Measured properties

By experiment, one obtains for C (Fd-3m, polycrystal, diamond, CVD plate, in-plane, natural 1.1% 13C, 298 K) a thermal conductivity of 18 W/(cm K).

By experiment, one obtains for Co0.46Zn0.23Fe2.31O4 (formula from metal weight percentages, zero field, along [5-34], 9.9 K) a thermal conductivity of 0.0059 W/(cm K).

Measurements on SiO2 (quartz, recommended values, high purity, along c, 300 K) yield a thermal conductivity of 0.104 W/(cm K).

Measurements on Zr0.838Y0.162O1.919 (ceramic, sintered, 86.7% dense, corrected to zero porosity, 477.6 K) yield a thermal conductivity of 0.0152 W/(cm K).

Measurements on In (4.2 K) yield a thermal conductivity of 8.5 W/(cm K).

Measurements on Pr (hexagonal close packed, 298 K) yield a thermal conductivity of 0.125 W/(cm K).

Measurements on Na0.513WO3 (along [100], 685 K) yield a thermal conductivity of 0.34 W/(cm K).

Measurements on Nb (bcc) yield a thermal conductivity of 0.548 W/(cm K).

Measurements on BN (hexagonal, CVD, 473 K) yield a thermal conductivity of 0.8 W/(cm K).

By experiment, one obtains for KCr(SO4)2(H2O)12 (cooled slowly from 70 K to 20 K, 1.99 K) a thermal conductivity of 0.139 W/(cm K).

By experiment, one obtains for Mo2C (specimen found broken after test, 1865.4 K) a thermal conductivity of 0.256 W/(cm K).

By experiment, one obtains for La2Be2O5 (monoclinic, Nd-doped laser crystal) a thermal conductivity of 0.05 W/(cm K).

Measurements on Ba2NaNb5O15 (Cmm2, orthorhombic, tungsten bronze type) yield a thermal conductivity of 0.035 W/(cm K).

By experiment, one obtains for Zn (76 K) a thermal conductivity of 1.53 W/(cm K).

By experiment, one obtains for Al (99.996+% pure, recommended value, 100 K) a thermal conductivity of 3 W/(cm K).

By experiment, one obtains for CdTe (F-43m, zincblende, approximate) a thermal conductivity of 0.0628 W/(cm K).